According to lab measurements, Y3Fe5O12 (garnet, 298 K) has a saturation magnetisation of 0.176 T.

According to lab measurements, EuEr2Ga0.7Fe4.3O12 has a saturation magnetisation of 0.025 T.

In the laboratory, Fe3C shows a saturation magnetisation of 1.5 T.

In the laboratory, Fe85B8C7 (amorphous, metallic glass, 298 K) shows a saturation magnetisation of 1.75 T.

In the laboratory, Y3Fe5O12 (Ia-3d, garnet, nominal value) shows a saturation magnetisation of 0.175 T.

In the laboratory, Y1Er1Gd1Fe4.5Al0.1Ga0.4O12 (Ia-3d, film, garnet, 298 K) shows a saturation magnetisation of 0.019 T.

According to lab measurements, Ni50.4Mn27.2Ga22.5 (10M martensite) has a saturation magnetisation of 0.662 T.

In the laboratory, MnFe2O4 (298 K) shows a saturation magnetisation of 0.5 T.